Reported measurements

## BN (hexagonal, theoretical full density)
Measured results
density: 2.2 g/cm³

## AgCl (Fm-3m, rock salt, X-ray density, 295 K)
Measured results
density: 5.6 g/cm³

## TiB2
Measured results
density: 4.5 g/cm³

## EuPbBi2S5 (orthorhombic, experimental density)
Measured results
density: 6.5 g/cm³

## CaBe2LaFeSi2O10 (calciogadolinite)
Measured results
density: 4.2 g/cm³

## Pu (δ, phase stable 319-451 C)
Measured results
density: 16 g/cm³

## BiCl3
Measured results
density: 4.8 g/cm³

## NaBeSi3O7(OH) (eudidymite)
Measured results
density: 2.5 g/cm³

## Ni2MnGa
Measured results
density: 8.1 g/cm³

## CoAs (300 K)
Measured results
density: 8.2 g/cm³

## CaCl2 (hydrophilite, 288 K)
Measured results
density: 2.2 g/cm³

## InSI (tetragonal, experimental density, not X-ray)
Measured results
density: 4.1 g/cm³

## Cu2Pb5(SO4)3(CO3)(OH)6 (Pmn21, caledonite, X-ray density, literature value)
Measured results
density: 5.7 g/cm³

## Pr (P63/mmc, α, dhcp (La-type))
Measured results
density: 6.8 g/cm³

## ZrSiO4 (theoretical density)
Measured results
density: 4.6 g/cm³

## Ac (293 K)
Measured results
density: 10 g/cm³